{"formula": "Ge (acceptor, -/2-, substitutional, not corrected for capture barrier, for Ag)", "source": "measured", "defect level below the conduction band [eV]": 0.302}
{"formula": "GaP (F-43m, zincblende, shallow donor, P site, for Li)", "source": "measured", "defect level below the conduction band [eV]": 0.091}